Experimental results

## GaS (approximate)
Experimental results
melting point: 965 °C

## TiAl (P4/mmm, CuAu type, incongruent, peritectic temperature)
Experimental results
melting point: 1460 °C

## Te (rounded to nearest 10 C)
Experimental results
melting point: 450 °C

## Na2V12O31
Experimental results
melting point: 702 °C

## MgSiO3 (protoenstatite, incongruent)
Experimental results
melting point: 1557 °C

## Pt0.949Ir0.051 (liquidus)
Experimental results
melting point: 1795 °C

## BaTe
Experimental results
melting point: 1510 °C

## Na6Sr(SO4)4
Experimental results
melting point: 965 °C

## MgTi2O5
Experimental results
melting point: 1650 °C

## NaNbCl6
Experimental results
melting point: 444 °C

## In (body-centred tetragonal)
Experimental results
melting point: 156.4 °C

## Mg3Sb2
Experimental results
melting point: 1230 °C

## Au0.561Ag0.439
Experimental results
melting point: 1025 °C

## Zr0.913Y0.087O1.957 (approximate)
Experimental results
melting point: 2700 °C

## AgCl0.25Br0.75
Experimental results
melting point: 412 °C

## Sm4Si3O12
Experimental results
melting point: 1920 °C

## K2TeCl6
Experimental results
melting point: 570 °C

## Zn(NO3)2(H2O)4
Experimental results
melting point: 44.7 °C

## PbSe (clausthalite, congruent)
Experimental results
melting point: 1076 °C

## Sc (β, bcc)
Experimental results
melting point: 1541 °C

## KLiSO4
Experimental results
melting point: 716 °C

## BaS (cubic)
Experimental results
melting point: 2229 °C

## Nb0.56C0.44 (congruent)
Experimental results
melting point: 3613 °C

## NbBe12
Experimental results
melting point: 1650 °C

## InAs (zinc blende)
Experimental results
melting point: 936 °C

## Cr3Si (cubic)
Experimental results
melting point: 1770 °C

## Ni3Al (γ' (ordered fcc), incongruent, peritectic)
Experimental results
melting point: 1395 °C

## Al6Si2O13 (ceramic, mullite)
Experimental results
melting point: 1870 °C

## Pb5F(AsO4)3 (freezing point)
Experimental results
melting point: 1042 °C

## Ga4Na (congruent, possibly incongruent)
Experimental results
melting point: 499 °C

## Pt3Hf
Experimental results
melting point: 2130 °C

## Y (hexagonal)
Experimental results
melting point: 1522 °C